| composition | Grüneisen parameter, measured |
|---|---|
| Mn2SiO4 (500 K) | 1.08 |
| Fe (173 K) | 2.1 |